Measured properties

composition	Young's modulus (measured) [GPa]
K2Si4O9 (amorphous)	48
Al (fcc, 298 K)	72.2
Nb2Be17 (rhombohedral)	296.3
Ti0.7841Nb0.1513Zr0.0257Sn0.0390 (Im-3m, polycrystal, β (bcc), composition converted from wt%)	48.5
Pb (cubic, 298 K)	23.17
Gd3Ga5O12 (Ia-3d, garnet)	225
Al (polycrystal, 673 K)	58
W (Im-3m, bcc)	418
Gd2O3 (porosity 3.47%, 1073 K)	128
K (bcc, 83 K)	3.5
BeO (ceramic, 298 K)	380
Fe3Al	141